formula, source, Vickers hardness [kgf/mm²]
"Mg24Dy5 (second-phase crystals in Mg alloy, 293 K)", measured, 223
CdTe, measured, 44
"KH2PO4 (I-42d, KDP structure, along c)", measured, 132
"HgS (hypercinnabar, 25 g load)", measured, 51
Cr3C2 (orthorhombic), measured, 2280
Si3N4 (ceramic), measured, 1580
"MnO2 (pyrolusite, natural mineral, mean, microcrystalline)", measured, 292
"B4C (ceramic, 0.1 kgf load)", measured, 3200